Measured properties

## ThC2 (monoclinic, slightly carbon-deficient ThC2-x)
Lab-measured results
monoclinic angle β: 104 °

## FeSbS (gudmundite)
Lab-measured results
monoclinic angle β: 90 °

## Pb3(PO4)2 (room-temperature monoclinic, 297 K)
Lab-measured results
monoclinic angle β: 102.36 °

## Bi4Ti3O12 (ferroelectric monoclinic, pseudo-orthorhombic cell)
Lab-measured results
monoclinic angle β: 90 °

## GdCl3(H2O)6 (monoclinic)
Lab-measured results
monoclinic angle β: 93.65 °

## Sr3Ga2As4 (200 K)
Lab-measured results
monoclinic angle β: 90.275 °

## K0.57Cd0.742PS3(H2O)1.2
Lab-measured results
monoclinic angle β: 108.76 °

## Pb2In6Se11 (monoclinic)
Lab-measured results
monoclinic angle β: 95.4 °

## Bi2O3 (bismite)
Lab-measured results
monoclinic angle β: 112.58 °

## Nd2.7Ho0.3Fe20.8Co6V2.2 (Nd3(Fe,Ti)29 type)
Lab-measured results
monoclinic angle β: 96.582 °

## Li4CrSbO6
Lab-measured results
monoclinic angle β: 99.93 °

## LiCr0.03Mn0.97O2 (powder, monoclinic)
Lab-measured results
monoclinic angle β: 115.98 °

## Al5Fe (monoclinic AlxFe, metastable phase, x = 5 to 5.5)
Lab-measured results
monoclinic angle β: 94 °

## RhBr3 (AlCl3 type)
Lab-measured results
monoclinic angle β: 109 °

## MnWO4 (huebnerite, 298 K)
Lab-measured results
monoclinic angle β: 91.14 °

## Ca2Al2.16Fe0.84Si3O12(OH) (epidote)
Lab-measured results
monoclinic angle β: 115.38 °

## Cu2Fe2(AsO4)2(OH)4(H2O) (chenevixite)
Lab-measured results
monoclinic angle β: 102.25 °

## Cs7Fe7O2(AsO4)8
Lab-measured results
monoclinic angle β: 107.87 °

## Cs2CrCl5(H2O)4
Lab-measured results
monoclinic angle β: 106.04 °

## Mg6(SO4)(OH)10(H2O)7 (monoclinic, I121 cell setting)
Lab-measured results
monoclinic angle β: 103.98 °

## CoCl2(H2O)2
Lab-measured results
monoclinic angle β: 97.5 °

## Ag2S (α-Ag2S acanthite, P21/c setting, 298 K)
Lab-measured results
monoclinic angle β: 125.48 °

## Pb(Er0.5Nb0.5)O3 (pseudomonoclinic perovskite, pseudomonoclinic perovskite subcell of orthorhombic Bmm2)
Lab-measured results
monoclinic angle β: 90.55 °

## CoAs2 (Co-safflorite, monoclinic deformed marcasite, 299 K)
Lab-measured results
monoclinic angle β: 90.45 °